Task: give the experimental result for InSb (for Cd, 681 to 773 K).
Answer: activation energy of diffusion 1.2 eV